compound & method & Young's modulus [GPa] \\
\hline
Ti4AlN3 (polycrystal, under 1 vol% TiN) & experiment & 310 \\
Al87La8Ni5 (amorphous, 298 K) & experiment & 88.9 \\
Ti (polycrystal, commercial-purity titanium, grades 1 and 2, 298 K) & experiment & 107 \\
Al (polycrystal, drawn wire, 293 K) & experiment & 70 \\
InAs (F-43m, zincblende, along [100]) & experiment & 51.4 \\
GaP (F-43m) & experiment & 140 \\
Si (whisker, along whisker axis) & experiment & 158 \\
AlN (whisker) & experiment & 340 \\
Ag & experiment & 81.2 \\
ZrO2 (ceramic, tetragonal) & experiment & 200 \\
Al2O3 (ceramic, 99.9% purity) & experiment & 400 \\
SiC (ceramic, sintered with B additive, 3.10 g/cm3) & experiment & 420 \\
MgO (ceramic, hot pressed, 298 K) & experiment & 332 \\
Al2SiO4F2 (topaz, along c) & experiment & 260.1 \\
CrN (Fm-3m, NaCl type) & experiment & 330 \\
Ba6Er2Al4O15 (ceramic, about 96% dense ceramic, 298 K) & experiment & 135.9 \\